Laboratory data

When SrF2 (Hill average of single-crystal elastic constants, 260 K) is measured, the longitudinal speed of sound is 5.228 km/s. Researchers measured Zn4Si2O7(OH)2(H2O) (hemimorphite, isotropic aggregate, from Hill average of measured single-crystal moduli, 298 K) and found that its longitudinal speed of sound is 5.6 km/s. When TeO2 (along c) is measured, the longitudinal speed of sound is 4.2 km/s. When B4C (ceramic) is measured, the longitudinal speed of sound is 14.07 km/s. Researchers measured Ag3AsS3 (trigonal, along [001]) and found that its longitudinal speed of sound is 2.65 km/s. When Fe (bulk (plate) velocity) is measured, the longitudinal speed of sound is 5.96 km/s. Researchers measured MgFeSiO4 (Pnma, polycrystal, olivine structure, bulk density 3.732 g/cm3) and found that its longitudinal speed of sound is 7.45 km/s. When Ge (along [110]) is measured, the longitudinal speed of sound is 5.39 km/s. When Ca5(PO4)3F (fluorapatite) is measured, the longitudinal speed of sound is 6.8 km/s. When Zn (hcp) is measured, the longitudinal speed of sound is 4.11 km/s. When Na0.44Ca0.56Al1.56Si2.44O8 (plagioclase, along [110]) is measured, the longitudinal speed of sound is 7.1 km/s. When Ni (cubic, along [111]) is measured, the longitudinal speed of sound is 6.47 km/s. Researchers measured Fe3O4 (magnetite) and found that its longitudinal speed of sound is 7.4 km/s. Researchers measured NH4Br (solid, along [110], 293 K) and found that its longitudinal speed of sound is 3.41 km/s. Researchers measured Al2O3 (trigonal, along [001]) and found that its longitudinal speed of sound is 11.2 km/s. When Ag3AsS3 (proustite, along [100], 293 K) is measured, the longitudinal speed of sound is 3.2 km/s. When CdTe (along [110], 293 K) is measured, the longitudinal speed of sound is 3.34 km/s. Researchers measured Y3Al5O12 (along [110]) and found that its longitudinal speed of sound is 8.6 km/s. When Nb3Al (polycrystal, 4.2 K) is measured, the longitudinal speed of sound is 5.64 km/s. Researchers measured Y (along c, 293 K) and found that its longitudinal speed of sound is 4.14 km/s. Researchers measured Mg3Al2(SiO4)3 (pyrope, 298 K) and found that its longitudinal speed of sound is 8.96 km/s. When CsC8 (stage 1, along c, 298 K) is measured, the longitudinal speed of sound is 4.36 km/s. Researchers measured Nb and found that its longitudinal speed of sound is 5.06 km/s. Researchers measured Ir (cubic, 0 K) and found that its longitudinal speed of sound is 5.416 km/s.